TiC (1275 K) | experimental | thermal conductivity 38 W/(m K)
Ta (Im-3m, bcc, 273 to 373 K) | experimental | thermal conductivity 54 W/(m K)
AlN (ceramic) | experimental | thermal conductivity 84 W/(m K)
C (polycrystal, graphite, pyrolytic graphite, highly oriented, processed below 2500 C, along c, 533 K) | experimental | thermal conductivity 1.7 W/(m K)
NaClO3 (273 K) | experimental | thermal conductivity 1.1 W/(m K)
TiN (cubic) | experimental | thermal conductivity 19 W/(m K)
Ni (273 K) | experimental | thermal conductivity 94 W/(m K)
SiC (ceramic, hot-pressed, 1000 K) | experimental | thermal conductivity 60 W/(m K)
Mg3Sb2 (300 K) | experimental | thermal conductivity 1.4 W/(m K)
Dy (polycrystal, 273.2 K) | experimental | thermal conductivity 10 W/(m K)
Ag0.899Pd0.101 | experimental | thermal conductivity 145 W/(m K)
Pt0.442Rh0.558 (573 K) | experimental | thermal conductivity 58 W/(m K)
Ti2AlN (lattice part, total minus Wiedemann-Franz electronic part; more defective sample with RRR 2.8, 298 K) | experimental | thermal conductivity 11 W/(m K)
C (Fd-3m, diamond, type I, 80 K) | experimental | thermal conductivity 3500 W/(m K)
Be (polycrystal, commercial-purity grade I-70A) | experimental | thermal conductivity 194 W/(m K)
LiYF4 (along c, 202 K) | experimental | thermal conductivity 12 W/(m K)
AgCl (smoothed by polynomial fit in temperature, 373 K) | experimental | thermal conductivity 1.1 W/(m K)
C (graphite, pyrolytic graphite, along c, 298 K) | experimental | thermal conductivity 13 W/(m K)
Bi2Te3 (p-type and n-type thermoelectric material, approximate) | experimental | thermal conductivity 1.9 W/(m K)
AlN (natural isotope abundance, 298 K) | experimental | thermal conductivity 320 W/(m K)
ZnGeAs2 | experimental | thermal conductivity 11 W/(m K)
Na (200 K) | experimental | thermal conductivity 138 W/(m K)
IrSb3 (Im-3, skutterudite, 300 K) | experimental | thermal conductivity 9 W/(m K)
Nb (polycrystal, 973.2 K) | experimental | thermal conductivity 64 W/(m K)